Values from experiment

Measurements on Ba2HoRuO6 (double perovskite) yield a Néel temperature of 51 K.
Measurements on CeSb (Fm-3m, NaCl structure) yield a Néel temperature of 17 K.
Measurements on O2 (monoclinic) yield a Néel temperature of 24 K.
Measurements on MnCrO4 (Cmcm, metastable orthorhombic Cmcm) yield a Néel temperature of 42 K.
Measurements on NiS (hexagonal, NiAs type, first-order transition, sample-dependent with stoichiometry, at 1 atm) yield a Néel temperature of 230 K.
By experiment, one obtains for AuMn a Néel temperature of 493 K.
By experiment, one obtains for KMnF4 (non-collinear antiferromagnet) a Néel temperature of 5.2 K.
By experiment, one obtains for Ce3PdIn11 (P4/mmm, upper of two successive magnetic transitions) a Néel temperature of 1.6 K.
By experiment, one obtains for CsMn0.95Co0.05Cl3(H2O)2 a Néel temperature of 4.7 K.
By experiment, one obtains for LiFePO4 (powder, olivine) a Néel temperature of 52 K.
Measurements on HoPO4 yield a Néel temperature of 1.4 K.
By experiment, one obtains for RbMnCl3 (P63/mmc, hexagonal) a Néel temperature of 95 K.
Measurements on ErSb yield a Néel temperature of 3.5 K.
Measurements on FeF3 (hexagonal tungsten bronze) yield a Néel temperature of 97 K.
Measurements on ErFe7.8Mn4.2 (I4/mmm, ThMn12 type, Mn-Mn order, coexists with ferromagnetic order, in 50 Oe) yield a Néel temperature of 169 K.
Measurements on Fe2O3 (hematite) yield a Néel temperature of 956 K.
Measurements on CrTiNdO5 (Pbam, ordering of Nd moments) yield a Néel temperature of 13 K.
Measurements on ErVO3 (distorted perovskite, V sublattice) yield a Néel temperature of 108 K.
Measurements on GdBa2Cu3O7 (Gd sublattice ordering, coexists with superconductivity) yield a Néel temperature of 2.3 K.
By experiment, one obtains for FeF2 a Néel temperature of 78 K.
By experiment, one obtains for MnF2 a Néel temperature of 68 K.
By experiment, one obtains for LiMnPO4 a Néel temperature of 35 K.
By experiment, one obtains for Ce3Pd20Si6 (Fm-3m, Cr23C6 type, presumably antiferromagnetic, sample dependent) a Néel temperature of 0.15 K.
By experiment, one obtains for Fe2SiO4 (olivine) a Néel temperature of 65 K.